Measured properties

In the laboratory, UPdIn shows a Néel temperature of 20 K.

In the laboratory, Mn3Ga (P63/mmc, D0_19) shows a Néel temperature of 470 K.

In the laboratory, CrSBr (Pmmn, bulk) shows a Néel temperature of 132 K.

In the laboratory, TbPtSn (Fe2P type) shows a Néel temperature of 12 K.

According to lab measurements, GdIn has a Néel temperature of 28 K.

In the laboratory, Mn0.8Fe0.2WO4 (upper of two transitions) shows a Néel temperature of 22 K.

According to lab measurements, UNiSn (first-order, with semiconductor-metal transition) has a Néel temperature of 43 K.

According to lab measurements, Li0.1Mn0.9Se (Fm-3m, NaCl type) has a Néel temperature of 70 K.

In the laboratory, TbMnO3 shows a Néel temperature of 41 K.

According to lab measurements, Er (to c-axis modulated order) has a Néel temperature of 85 K.

In the laboratory, Tb2O3 shows a Néel temperature of 2.42 K.

According to lab measurements, LaVO3 (P21/c, monoclinic, C-type spin order) has a Néel temperature of 145 K.

According to lab measurements, LuMnO3 (orthorhombic, approximate) has a Néel temperature of 40 K.

In the laboratory, NaOsO3 (metallic) shows a Néel temperature of 410 K.

According to lab measurements, Fe0.65Mn0.35 (fcc, approximate value) has a Néel temperature of 440 K.

According to lab measurements, CuBr2(H2O)2 (approximate value) has a Néel temperature of 6 K.